Reported measurements

Researchers measured Ce (Fm-3m, γ, fcc, 298 K) and found that its unit cell is a = 5.16 Å.
When Mn4N (Pm-3m, ε, cubic perovskite type) is measured, the unit cell is a = 3.87 Å.
When Te2(SeO4)O3 is measured, the unit cell is a = 4.81 Å, b = 8.63 Å, c = 7.35 Å.
Researchers measured Np (P4/nmm, β, 586 K) and found that its unit cell is a = 4.9 Å, c = 3.39 Å.